CeMg is a metal, with no forbidden gap.

InMg3 is metallic, so its forbidden gap is 0 eV.